formula, source, transition pressure [GPa]
"Fe0.763V0.237 (powder, α (bcc), to ε (hcp), onset on loading, corrected for pressure gradient)", lab-measured, 43
"PbS (orthorhombic B16 (B33), to CsCl type (B2))", lab-measured, 25
"Sb (to Sb-V, 300 K)", lab-measured, 28
HgCl2 (423 K), lab-measured, 1.2